As measured, MgCO3(H2O)3 (nesquehonite) is found to have a unit cell of a = 12 Å, b = 5.39 Å, c = 7.68 Å.
As measured, Cu3TiO4 (α, rhombohedral) is found to have a unit cell of a = 3.04 Å, c = 17.193 Å.
As measured, Pb7S2Br10 (P63/m, hexagonal) is found to have a unit cell of a = 12.273 Å, c = 4.319 Å.
KPO2F2 (BaSO4 type) was studied experimentally, and its unit cell equals a = 8.03 Å, b = 6.2 Å, c = 7.63 Å.
Ca2Al(OH)6Br(H2O)2 (R-3, bromoaluminate AFm) was studied experimentally, and its unit cell equals a = 5.758 Å, c = 24.498 Å.
As measured, Sr3Nb4Ti4O21 (P63/mcm, powder, hexagonal) is found to have a unit cell of a = 9 Å, c = 11.5 Å.
Am (hexagonal) was studied experimentally, and its unit cell equals a = 3.48 Å, c = 11.24 Å.
PbO2 (α, columbite type) was studied experimentally, and its unit cell equals a = 4.938 Å, b = 5.939 Å, c = 5.486 Å.
NaSr(BO3) (powder) was studied experimentally, and its unit cell equals a = 5.324 Å, b = 9.268 Å, c = 6.067 Å.
As measured, Ag3Pb10Sb8As11S40 (barikaite) is found to have a unit cell of b = 8.057 Å.
Tl2Ga2SnSe6 (tetragonal) was studied experimentally, and its unit cell equals a = 8.095 Å, c = 6.402 Å.
As measured, FeCr2S4 (Fd-3m, spinel) is found to have a unit cell of a = 9.97 Å.